Researchers measured Zn and found that its melting point is 419.5 °C.